Measured properties

- Si (for Ag, 1473 K): solid solubility (lab-measured) 6e+15 per cm³
- Si (read from best-fit curve to data, for Al, 1648 K): solid solubility (lab-measured) 6e+18 per cm³
- Si (at high temperature near the melting point, for Sb): solid solubility (lab-measured) 7e+19 per cm³
- SiO2 (amorphous, counted as P2O5 units, for P2O5, 1523 K): solid solubility (lab-measured) 4.8e+18 per cm³